Measured properties

In the laboratory, U(SO4)2(H2O)4 (298.15 K) shows a formation enthalpy of -3483.2 kJ/mol. According to lab measurements, UO2(OH)2 (β, orthorhombic, 298.15 K) has a formation enthalpy of -1533.8 kJ/mol. In the laboratory, NiAl2O4 (cubic, 298 K) shows a formation enthalpy of -1920.5 kJ/mol. In the laboratory, P4O6 (relative to red phosphorus, 298 K) shows a formation enthalpy of -1593 kJ/mol. In the laboratory, Na2MoO4(H2O)2 (298 K) shows a formation enthalpy of -2059 kJ/mol. According to lab measurements, Ga2O (298 K) has a formation enthalpy of -343 kJ/mol. In the laboratory, P4O10 (298 K) shows a formation enthalpy of -2986 kJ/mol. According to lab measurements, LaC2 (tetragonal) has a formation enthalpy of -79 kJ/mol. In the laboratory, As2O3 (monoclinic, 298 K) shows a formation enthalpy of -653 kJ/mol. In the laboratory, CsO2 (CaC2 type) shows a formation enthalpy of -295 kJ/mol. According to lab measurements, Pb3O4 (minium, tetragonal, 298 K) has a formation enthalpy of -718.4 kJ/mol. In the laboratory, As2O5 (P212121, orthorhombic, 298.15 K) shows a formation enthalpy of -924.9 kJ/mol. According to lab measurements, NiO (298 K) has a formation enthalpy of -240 kJ/mol. According to lab measurements, GeBi2Te4 (298 K) has a formation enthalpy of -149.8 kJ/mol. According to lab measurements, LaS (298 K) has a formation enthalpy of -464.42 kJ/mol. In the laboratory, Cu2S (α, 298.15 K) shows a formation enthalpy of -81.3 kJ/mol. According to lab measurements, AgCl (chlorargyrite, 298.15 K) has a formation enthalpy of -127.07 kJ/mol. In the laboratory, MgTiO3 (298.15 K) shows a formation enthalpy of -1572.6 kJ/mol. In the laboratory, CaO (298 K) shows a formation enthalpy of -634.9 kJ/mol. According to lab measurements, CoFe2O4 (298 K) has a formation enthalpy of -1089 kJ/mol. In the laboratory, Be2SiO4 (phenacite, 298 K) shows a formation enthalpy of -2143 kJ/mol. According to lab measurements, ReO3 (298 K) has a formation enthalpy of -620 kJ/mol. In the laboratory, Nb2C (α, orthorhombic) shows a formation enthalpy of -191.5 kJ/mol. According to lab measurements, AgI (298.15 K) has a formation enthalpy of -62.34 kJ/mol. In the laboratory, Fe3O4 (298 K) shows a formation enthalpy of -1120 kJ/mol. In the laboratory, V2O5 (orthorhombic, 298 K) shows a formation enthalpy of -1550.2 kJ/mol. In the laboratory, Ca2SiO4 (β, 298 K) shows a formation enthalpy of -2310 kJ/mol. In the laboratory, Fe0.947O (wüstite, 298 K) shows a formation enthalpy of -266.3 kJ/mol. In the laboratory, SnO2 (tetragonal, 298 K) shows a formation enthalpy of -577.63 kJ/mol. According to lab measurements, Na2SiO3(H2O)6 (298 K) has a formation enthalpy of -3316 kJ/mol. According to lab measurements, HgF (tetragonal, 298 K) has a formation enthalpy of -242.7 kJ/mol. According to lab measurements, MgI2 (hexagonal, 298 K) has a formation enthalpy of -366.9 kJ/mol.